Values from experiment

Cr3Si (Pm-3n, A15) by measurement -> density 6.5 g/cm³
BaZrCl6 (298 K) by measurement -> density 3.15 g/cm³
CsBi4Te6 (C2/m, X-ray density, 293 K) by measurement -> density 7.088 g/cm³
TiO2 (I41/amd, anatase, specific gravity of gem mineral) by measurement -> density 3.9 g/cm³
Ac2O3 by measurement -> density 9.19 g/cm³
CoGe1.5Se1.5 (cubic) by measurement -> density 6.65 g/cm³
PbS2O6(H2O)4 (trigonal) by measurement -> density 3.22 g/cm³
SiO2 (amorphous, fused silica, fiber) by measurement -> density 2.2 g/cm³
Cu (cubic, 298 K) by measurement -> density 8.93 g/cm³
CdSb (Pbca, orthorhombic) by measurement -> density 6.92 g/cm³
NbTe2 (hexagonal) by measurement -> density 7.62 g/cm³
TaSi2 (P6222, C40) by measurement -> density 9.07 g/cm³